Values from experiment

[measured] Ge (77 K): thermal conductivity = 360 W/(m K)
[measured] WC (polycrystal, influenced by direct radiation transmission, 1273 K): thermal conductivity = 45 W/(m K)
[measured] HgTe0.6Se0.4 (F-43m, polycrystal, zincblende, lattice part, 293 K): thermal conductivity = 0.58 W/(m K)
[measured] CaO (ceramic, corrected to zero porosity, 1273 K): thermal conductivity = 7.786 W/(m K)
[measured] Ti (polycrystal, commercial purity, 293 to 373 K): thermal conductivity = 16 W/(m K)
[measured] Bi (rhombohedral, 298 K): thermal conductivity = 7.87 W/(m K)
[measured] Sn (white, 273 K): thermal conductivity = 62.8 W/(m K)
[measured] Ta (1200 K): thermal conductivity = 61.1 W/(m K)
[measured] Na0.27Ca0.73Al1.73Si2.27O8 (bytownite, bulk average, natural mineral, from water-saturated powder): thermal conductivity = 1.47 W/(m K)
[measured] Bi2S3 (Pnma, polycrystal, lattice part, doped with 0.5 wt% SnI4, 323 K): thermal conductivity = 0.78 W/(m K)
[measured] H2O (ice, solid phase): thermal conductivity = 2.3 W/(m K)
[measured] Cu (residual resistivity ratio 100, 300 K): thermal conductivity = 396.3 W/(m K)
[measured] TiO2 (1200 K): thermal conductivity = 3.3 W/(m K)
[measured] Sr0.95La0.05Ti0.98Mn0.02O3 (300 K): thermal conductivity = 3.9 W/(m K)
[measured] MoSi2: thermal conductivity = 66.2 W/(m K)
[measured] AgCl (chlorargyrite, 298 K): thermal conductivity = 0.9 W/(m K)